Reported measurements

compound	melting point (measured) [K]
LiNO3(H2O)3 (congruent)	303
AlBr3 (monoclinic)	371
Na2CO3(H2O)10	306
Zr (approximate value)	2100